| composition | Debye temperature [K], experimental |
|---|---|
| Y (low-temperature limit, calorimetric) | 248 |
| Ba | 110 |
| Xe (solid, low-temperature value) | 64 |
| Mo (Im-3m, bcc, low-temperature limit, calorimetric) | 470 |
| KBr (calorimetric) | 177 |
| Fe3C (300 K) | 604 |
| Ho (elastic) | 188 |
| La (hexagonal) | 142 |
| Al (from specific heat between half and 1.5 times theta, calorimetric) | 410 |
| Gd (calorimetric, 298 K) | 155 |
| Zn (fit at T near theta/2, calorimetric) | 250 |
| Cr (low-temperature limit, calorimetric) | 606 |
| Cs (bcc, calorimetric, 0 K) | 40 |
| Hg (solid, fit to specific heat at temperatures near the Debye temperature, calorimetric) | 100 |
| Al (from low-temperature specific heat, calorimetric) | 428 |
| Mo (low-temperature value, T < theta/100, calorimetric) | 450 |
| TiC0.955 (Fm-3m, B1 (NaCl type), calorimetric) | 676 |
| Ba8Ni3.1Si42.9 (Pm-3n, clathrate type-I, calorimetric) | 424 |
| Ba (low temperature) | 110 |
| InSb (limit at 0 K, elastic) | 205.8 |
| Nb (low-temperature limit, calorimetric) | 276 |
| K (Im-3m, bcc) | 91.1 |
| Pb (chosen to match Debye curve to measured specific heat over a wide temperature range, calorimetric) | 88 |
| V (low temperature limit) | 380 |
| YBa2Cu3O7 (from specific heat at 100 K, electronic term subtracted, calorimetric, 100 K) | 466 |
| InAs | 250 |
| Th (low-temperature limit, calorimetric, 0 K) | 170 |
| Pd2Si (calorimetric) | 337 |
| MoC0.5 (α-Mo2C, orthorhombic, carbon ordered, calorimetric) | 473 |
| BaF2 (Fm-3m, CaF2 type, diffraction, 298 K) | 294 |
| Bi2Sr2CaCu2O8 | 237 |
| Ir (fitted from about one third of Debye temperature up to it, resistivity) | 305 |